Measured properties

When K2Cr3Cl2F6 is measured, the monoclinic angle β is 125.31 °.
When Zr(HPO4)2(H2O) is measured, the monoclinic angle β is 101.71 °.
When K5(UO2)2F9 (monoclinic) is measured, the monoclinic angle β is 101.2 °.
Researchers measured MgSO4(H2O) (kieserite) and found that its monoclinic angle β is 116.09 °.
Researchers measured In6Sn8S19 (monoclinic) and found that its monoclinic angle β is 121.85 °.
When Be2PO4(OH)(H2O)4 (moraesite) is measured, the monoclinic angle β is 97.7 °.
Researchers measured CuY3.33Pb1.5S7 (monoclinic) and found that its monoclinic angle β is 104.95 °.
Researchers measured Dy2S3 (δ) and found that its monoclinic angle β is 98.67 °.
Researchers measured ZnPS3 (monoclinic) and found that its monoclinic angle β is 107.1 °.
Researchers measured Hf(OH)2SO4(H2O) and found that its monoclinic angle β is 96.2 °.
When Ba3Ce2(CO3)5F2 (cebaite-(Ce)) is measured, the monoclinic angle β is 94.8 °.
Researchers measured NaCa2(Al5Si13)O36(H2O)14 (stilbite) and found that its monoclinic angle β is 128.2 °.
When XeF5(AsF6) (monoclinic) is measured, the monoclinic angle β is 91.57 °.
Researchers measured (Cr(HP2O7)(NH3)3)2(H2O)4 (fac isomer) and found that its monoclinic angle β is 97.81 °.
Researchers measured HgSb4S8 (livingstonite, A2/a setting) and found that its monoclinic angle β is 103.39 °.
When Eu3Al2.667Si13.333O1.667N21.333 (monoclinic, commensurate composite crystal, monoclinic cell) is measured, the monoclinic angle β is 90.224 °.